Reported measurements

PbO (Pbcm, massicot, 298.15 K) | lab-measured | heat capacity 45.8 J/(mol K)
Be (273 to 373 K) | lab-measured | heat capacity 16 J/(mol K)
Se (amorphous, glassy state near Tg, 304 K) | lab-measured | heat capacity 26.1 J/(mol K)
SrO (298.15 K) | lab-measured | heat capacity 45.41 J/(mol K)